Experimental results

[experimental] Ni(OH)2: standard entropy = 80 J/(mol K)
[experimental] B (hexagonal, 298 K): standard entropy = 5.9 J/(mol K)
[experimental] FeBr2 (trigonal): standard entropy = 138 J/(mol K)
[experimental] ZrH2 (298 K): standard entropy = 35.02 J/(mol K)
[experimental] U (298 K): standard entropy = 50.29 J/(mol K)
[experimental] NaBr (298 K): standard entropy = 86.4 J/(mol K)
[experimental] AlO(OH) (diaspore, 298 K): standard entropy = 35.33 J/(mol K)
[experimental] Si (298.2 K): standard entropy = 18.7 J/(mol K)
[experimental] Ca(IO3)2 (P21/c, lautarite, 298.15 K): standard entropy = 230 J/(mol K)
[experimental] Mn3O4 (hausmannite, 298 K): standard entropy = 155.6 J/(mol K)
[experimental] Ca3P2 (298 K): standard entropy = 124 J/(mol K)
[experimental] AgO (298 K): standard entropy = 57.82 J/(mol K)
[experimental] U (298 K): standard entropy = 50.33 J/(mol K)
[experimental] Hg2SO4 (298.15 K): standard entropy = 200.8 J/(mol K)
[experimental] CaSO4(H2O)2 (gypsum (selenite), 298 K): standard entropy = 194.1 J/(mol K)
[experimental] Sn (298.15 K): standard entropy = 51.5 J/(mol K)
[experimental] MnSO4 (298 K): standard entropy = 112.1 J/(mol K)
[experimental] NaNH2 (298 K): standard entropy = 76.9 J/(mol K)
[experimental] Mg2Si2O6 (P21/c, clinoenstatite, 298 K): standard entropy = 134.5 J/(mol K)
[experimental] Rb (bcc, 298 K): standard entropy = 76.8 J/(mol K)
[experimental] As2Te3 (298.15 K): standard entropy = 226.35 J/(mol K)
[experimental] ZnSnAs2: standard entropy = 163.7 J/(mol K)
[experimental] AuI (298.15 K): standard entropy = 111 J/(mol K)
[experimental] K2O (298 K): standard entropy = 96 J/(mol K)